Measured properties

B4C (R-3m, B4C type) by measurement -> Poisson's ratio 0.207
Rb by measurement -> Poisson's ratio 0.29
Au (isotropic aggregate, 293 K) by measurement -> Poisson's ratio 0.44
BeO (ceramic) by measurement -> Poisson's ratio 0.25
SiO2 (amorphous, fused quartz) by measurement -> Poisson's ratio 0.16
C (graphite, in-plane, in the basal plane) by measurement -> Poisson's ratio 0.165
Al6Si2O13 (ceramic, mullite) by measurement -> Poisson's ratio 0.28
Al by measurement -> Poisson's ratio 0.343